Values from experiment

compound, source, cohesive energy [kcal/mol]
Na (standard enthalpy of formation of gaseous atoms), experimental, 25.8
"Ho (hexagonal close-packed, heat of sublimation at 25 C, 298 K)", experimental, 71.7